Experimental results

Task: give the experimental result for HgCl2.
Answer: melting point 550 K

Q: What melting point has been measured for CaAl2?
A: 1353 K.

Task: give the experimental result for ZnCl2 (CdCl2 type).
Answer: melting point 591 K

Q: What melting point has been measured for NO (solid)?
A: 109.51 K.

Q: What melting point has been measured for Ca (bcc)?
A: 1123 K.

Q: What melting point has been measured for NbC0.85?
A: 3871 K.

Q: What melting point has been measured for Fe (bcc (δ))?
A: 1811 K.

Task: give the experimental result for Mo.
Answer: melting point 2901 K

Task: give the experimental result for Th2S3 (column does not distinguish melting from decomposition).
Answer: melting point 2283 K

Task: give the experimental result for Al (freezing point, ITS-90 fixed point).
Answer: melting point 933.47 K

Q: What melting point has been measured for BaO (Fm-3m, NaCl type)?
A: 2246 K.

Task: give the experimental result for AgNO3.
Answer: melting point 483 K

Task: give the experimental result for MgTlP3O9 (incongruent).
Answer: melting point 1031 K

Task: give the experimental result for Ti (beta).
Answer: melting point 1939 K

Q: What melting point has been measured for H2O (ice, at 1 atm)?
A: 273.15 K.

Q: What melting point has been measured for Si?
A: 1694 K.

Task: give the experimental result for W2C.
Answer: melting point 3000 K

Q: What melting point has been measured for Na2SO4?
A: 1155 K.

Task: give the experimental result for Gd3Ga5O12 (Ia-3d, garnet, Nd-doped laser crystal).
Answer: melting point 1998 K

Q: What melting point has been measured for NaCl (NaCl type)?
A: 1074 K.

Q: What melting point has been measured for MoF6 (cubic)?
A: 290.73 K.

Q: What melting point has been measured for Gd2O3?
A: 2668 K.

Task: give the experimental result for SbF3 (orthorhombic).
Answer: melting point 565.15 K

Task: give the experimental result for TaFe2 (P63/mmc, C14 Laves).
Answer: melting point 2048 K